Experimental results

TaBr5 (orthorhombic) | experimental | unit cell c = 18.66 Å
Ba7Al13 (P-3m1, trigonal, listed as BaAl2, stoichiometry later revised to Ba7Al13) | experimental | unit cell a = 6.099 Å
NdGaO3 (298 K) | experimental | unit cell a = 5.417 Å, b = 5.499 Å, c = 7.717 Å
CaAl0.49Si1.38N3 (orthorhombic) | experimental | unit cell a = 9.756 Å, b = 5.647 Å, c = 5.052 Å